Na (Im-3m, bcc, at low temperature) by measurement -> unit cell a = 4.225 Å
AgGaGe2Se6 (orthorhombic γ-phase) by measurement -> unit cell c = 7.142 Å
Lu3S4 (Fm-3m, powder, defect NaCl type, composition from refined occupancies, mixed-phase powder) by measurement -> unit cell a = 5.38 Å
Sr10(PO4)6F2 (P63/m, apatite) by measurement -> unit cell c = 7.289 Å
PbMoSeO6 (triclinic) by measurement -> unit cell a = 6.894 Å, b = 7.222 Å, c = 10.829 Å
KB5O6(OH)4(H2O)2 (santite) by measurement -> unit cell a = 11.065 Å, b = 11.171 Å, c = 9.054 Å
NbC0.87 (film) by measurement -> unit cell a = 4.463 Å
Al2O3 (R-3c) by measurement -> unit cell a = 4.761 Å, c = 12.994 Å
NpMn2Si2 (I4/mmm, ThCr2Si2 type) by measurement -> unit cell a = 3.895 Å, c = 9.538 Å
LuPO4 (I41/amd, xenotime) by measurement -> unit cell a = 6.785 Å, c = 5.947 Å
K3Ir(NO2)6 by measurement -> unit cell a = 10.59 Å
DyNi2Al3 (HoNi2.6Ga2.4 type) by measurement -> unit cell a = 8.92 Å, c = 3.936 Å
Cu0.72Y5.28Pb2.72S11 (orthorhombic) by measurement -> unit cell a = 3.942 Å, b = 13.007 Å
Ag2Sn(S2O7)3 (trigonal, 153 K) by measurement -> unit cell a = 16.556 Å, c = 10.262 Å
YBa2Cu3O7 (film, epitaxial film on CeO2-buffered sapphire) by measurement -> unit cell a = 3.829 Å, c = 11.659 Å
TaC0.5 (β, hexagonal) by measurement -> unit cell a = 3.104 Å, c = 4.941 Å
Pb9Sb22S42 (zinkenite) by measurement -> unit cell c = 8.64 Å
DySb (Fm-3m, NaCl type) by measurement -> unit cell a = 6.153 Å
Cu2HgSnSe4 (tetragonal) by measurement -> unit cell c = 11.48 Å
Ni0.4975Ti0.5025 (cubic austenite) by measurement -> unit cell a = 3.015 Å
Co2SiO4 (Fd-3m, spinel, high-pressure phase) by measurement -> unit cell a = 8.14 Å
KAlSi2O6(H2O) (potassium analcite, cubic) by measurement -> unit cell a = 13.8 Å
KDyO2 (R-3m, powder, α-NaFeO2 type) by measurement -> unit cell a = 3.47 Å, c = 18.57 Å
SiO2 (coesite) by measurement -> unit cell a = 7.16 Å, b = 12.39 Å, c = 7.16 Å